Reported measurements

UO2 (ceramic, 298 to 1173 K) by measurement -> linear thermal expansion coefficient 10.22 10⁻⁶/K
KH2PO4 (along c) by measurement -> linear thermal expansion coefficient 39.2 10⁻⁶/K
Na2Zr2SiP2O12 (ceramic, NaSICON, bulk ceramic, microcracking likely, 298 to 1073 K) by measurement -> linear thermal expansion coefficient 2.61 10⁻⁶/K
ZrW2O8 (ceramic, 473 to 973 K) by measurement -> linear thermal expansion coefficient -3.6 10⁻⁶/K